Measured properties

compound & method & longitudinal speed of sound [km/s] \\
\hline
LiIO3 (along [100]) & experiment & 4.3 \\
Zn (polycrystal, textured drawn bar, 60 deg from bar axis) & experiment & 3.76 \\
ZnO (hexagonal 6mm, piezoelectrically stiffened, along c) & experiment & 6.33 \\
Pb (isotropic medium value, 298 K) & experiment & 2.23 \\
Ag & experiment & 3.63 \\
Cr2O3 (R-3c, polycrystal, α-corundum structure) & experiment & 8.8 \\
NaBr (along [111], 293 K) & experiment & 3.18 \\
Al2O3 (sapphire, along c) & experiment & 11.2 \\
MnF2 (P42/mnm, polycrystal, rutile) & experiment & 5.71 \\
CaMg(CO3)2 (trigonal, Hill average from measured single-crystal stiffnesses, 298 K) & experiment & 7.372 \\
Al (polycrystal, A-95 commercial-purity aluminium) & experiment & 6.4 \\
Cu3AsS4 (298 K) & experiment & 5.5 \\
MgO (Fm-3m, rock salt, Hill average of single-crystal elastic constants, 300 K) & experiment & 9.707 \\
Al2SiO5 (sillimanite, Reuss average from single-crystal constants) & experiment & 9.35 \\
Y (293 K) & experiment & 4.1 \\
NaClO3 (298 K) & experiment & 4.29 \\
KAlSi3O8 (orthoclase) & experiment & 5.68 \\
BaO (along [111], 293 K) & experiment & 4.61 \\
Ca0.56Na0.44Al1.56Si2.44O8 (plagioclase feldspar, natural mineral, isotropic average) & experiment & 6.616 \\
LiF (Fm-3m, polycrystal, rock salt) & experiment & 7.15 \\
AlB12 (ceramic) & experiment & 13.1 \\
W (cubic, along [110], 298 K) & experiment & 5.11 \\
Cu2GeSe3 (298 K) & experiment & 4.02 \\
Nb0.68Ti0.32 (annealed 16 h at 1300 C, 4.2 K) & experiment & 5.04 \\
CaO (Fm-3m, polycrystal, lime, 98% dense, 298 K) & experiment & 7.945 \\
CrCoNi (polycrystal, fcc) & experiment & 6.192 \\
Cu0.7Zn0.3 (298 K) & experiment & 4.7 \\
LiF (along [110], 293 K) & experiment & 7.37 \\
CaF2 (Fm-3m, fluorite, bulk (plate) velocity, X-cut, along [100]) & experiment & 7.18 \\
Pb (isotropic) & experiment & 2.2 \\
Sr(NO3)2 (along [110], 293 K) & experiment & 4.05 \\
MgAl2O4 (spinel) & experiment & 9.95 \\